- LaS: melting point (experimental) 2300 °C
- BaB8O13: melting point (experimental) 890 °C
- PbTe4O9 (incongruent): melting point (experimental) 500 °C
- Na5Tm9F32 (congruent): melting point (experimental) 940 °C
- Zn(ClO4)2(H2O)6 (orthorhombic): melting point (experimental) 105 °C
- Tc: melting point (experimental) 2220 °C
- Al2O3: melting point (experimental) 2020 °C
- IrF5 (tetrameric (IrF5)4): melting point (experimental) 104 °C